Reported measurements

[lab-measured] ErCu2Si2 (for Er): effective paramagnetic moment = 9.5 μB
[lab-measured] MnTiO3 (R-3, ilmenite, for Mn): effective paramagnetic moment = 5.9 μB
[lab-measured] Fe3W3N (η-carbide type, for Fe): effective paramagnetic moment = 3.4 μB
[lab-measured] KO2 (per O2- ion, for O, 293 K): effective paramagnetic moment = 1.8 μB
[lab-measured] CuCl2(H2O)2 (for Cu): effective paramagnetic moment = 1.9 μB
[lab-measured] Cu(NO3)2 (as-prepared deep blue-green form, for Cu, 298 K): effective paramagnetic moment = 1.8 μB
[lab-measured] Sr2VO4 (polycrystal, tetragonal, Curie-Weiss fit above 100 K, for V): effective paramagnetic moment = 1.6 μB
[lab-measured] SmOs4B4 (P42/n, NdCo4B4 type, for Sm, 298 K): effective paramagnetic moment = 1.6 μB
[lab-measured] Co0.1Zn0.9Al2O4 (Fd-3m, spinel, for Co): effective paramagnetic moment = 4.1 μB
[lab-measured] PrB6 (cubic, for Pr): effective paramagnetic moment = 3.4 μB
[lab-measured] TbCu4Ag (F-43m, polycrystal, AuBe5 type, for Tb): effective paramagnetic moment = 9.4 μB
[lab-measured] Ho0.75Pr0.25Al2 (average over both rare earths): effective paramagnetic moment = 9.3 μB
[lab-measured] V(NH3)6Cl2 (for V, 300 K): effective paramagnetic moment = 3.9 μB
[lab-measured] Mn3.4Ge (P63/mmc, hexagonal Ni3Sn (D0_19) type, quenched from above about 900 K, for Mn): effective paramagnetic moment = 2.9 μB
[lab-measured] Y(Co0.86Al0.14)2 (for Co): effective paramagnetic moment = 2.2 μB
[lab-measured] ErBa2Cu3O7 (oxygen-deficient O(7-δ), δ not stated; from susceptibility above Tc, for Er): effective paramagnetic moment = 9.3 μB
[lab-measured] HoAs (for Ho): effective paramagnetic moment = 10 μB
[lab-measured] Mn(SO3NH2)2(H2O)3 (for Mn, 85 to 289 K): effective paramagnetic moment = 5.8 μB
[lab-measured] Cr(H2O)6SO4 (for Cr): effective paramagnetic moment = 5 μB
[lab-measured] CsOsF6 (for Os, 300 K): effective paramagnetic moment = 3.2 μB
[lab-measured] Cs2CrBr4 (room-temperature value, not Curie-Weiss fit, for Cr, 295 K): effective paramagnetic moment = 5 μB
[lab-measured] K3Fe(CN)6 (for Fe, 300 K): effective paramagnetic moment = 2.4 μB
[lab-measured] CeCu2Si2 (I4/mmm, ThCr2Si2 type, Curie-Weiss fit above 150 K, for Ce): effective paramagnetic moment = 2.7 μB
[lab-measured] CeCr2B6 (Immm, cerium taken as nonmagnetic, fit above 77 K, for Cr): effective paramagnetic moment = 1.7 μB